Measurements on GaSb (zinc blende, 298 K) yield a hole mobility of 0.085 m²/(V s). Measurements on Pb0.8Sn0.2Te (Fm-3m, NaCl type, 77 K) yield a hole mobility of 2 m²/(V s). By experiment, one obtains for Ge (p-type, Zn-doped, 11.6 K) a hole mobility of 5.5 m²/(V s). By experiment, one obtains for C (P63/mmc, 7e+18 carriers per cm³, graphite, majority holes, in the basal plane, Hall, 300 K) a hole mobility of 1.01 m²/(V s). By experiment, one obtains for GaSb (lightly doped, 298 K) a hole mobility of 0.1 m²/(V s). By experiment, one obtains for GaSb (300 K) a hole mobility of 0.08 m²/(V s). Measurements on Bi (along c, 80 K) yield a hole mobility of 3.33 m²/(V s). Measurements on Bi2Te3 (carrier concentration from 77 K Hall data, in the basal plane, Hall, 293 K) yield a hole mobility of 0.051 m²/(V s). Measurements on Bi (R-3m, rhombohedral, approximate value, 300 K) yield a hole mobility of 0.8 m²/(V s). By experiment, one obtains for Bi2Te3 a hole mobility of 0.049 m²/(V s). By experiment, one obtains for Bi0.95Sb0.05 (1.4e+17 carriers per cm³, undoped, T-point holes, tensor component mu11, in the basal plane, 80 K) a hole mobility of 11.2 m²/(V s). Measurements on CuGaSe2 (1e+17 carriers per cm³, chalcopyrite, p-type, undoped, approximate, Hall, 298 K) yield a hole mobility of 0.004 m²/(V s). Measurements on HgTe (300 K) yield a hole mobility of 0.016 m²/(V s). Measurements on Bi2Te3 (R-3m, rhombohedral, approximate value, 300 K) yield a hole mobility of 0.05 m²/(V s). Measurements on CdSe (P63mc, wurtzite, highest reported value, Hall, 300 K) yield a hole mobility of 0.004 m²/(V s). By experiment, one obtains for Si (intrinsic, pure) a hole mobility of 0.048 m²/(V s).